When SnBr4 (298 K) is measured, the standard entropy is 264.43 J/(mol K). When SrO (298 K) is measured, the standard entropy is 55.52 J/(mol K). Researchers measured NH4ClO4 (solid, 298 K) and found that its standard entropy is 186.2 J/(mol K). Researchers measured B (β-rhombohedral, 298 K) and found that its standard entropy is 5.87 J/(mol K). When Cu0.2Tl4.8Te3 (298 K) is measured, the standard entropy is 454 J/(mol K). When KMnO4 (orthorhombic) is measured, the standard entropy is 172 J/(mol K). Researchers measured CaCN2 (R-3m, F5_1, 298 K) and found that its standard entropy is 81.6 J/(mol K). Researchers measured FeCO3 (trigonal) and found that its standard entropy is 96 J/(mol K). When AgCNS is measured, the standard entropy is 131.02 J/(mol K). Researchers measured Pb2SiO4 (298 K) and found that its standard entropy is 186.7 J/(mol K). Researchers measured Ag2Se (α (naumannite)) and found that its standard entropy is 154.6 J/(mol K). Researchers measured Ce (γ, fcc, 298.15 K) and found that its standard entropy is 72 J/(mol K).